{"formula": "Dy0.5Ho0.5", "source": "measured", "Néel temperature [K]": 157}
{"formula": "GdCu2Ge2 (I4/mmm)", "source": "measured", "Néel temperature [K]": 14}